Measured properties

Li (for Cu, 362 to 420 K) by measurement -> activation energy of diffusion 42 kJ/mol